Reported measurements

According to lab measurements, CeB6 has a Curie-Weiss temperature of -82 K.

In the laboratory, Ni shows a Curie-Weiss temperature of 649 K.

According to lab measurements, Mo0.99Fe0.01 (Im-3m, bcc) has a Curie-Weiss temperature of -4 K.

According to lab measurements, GdB6 (fit 80-300 K) has a Curie-Weiss temperature of -55 K.